The band gap in NaBr amounts to 7.5 eV. What is the band gap of BiNa? It has none, as it is a metal.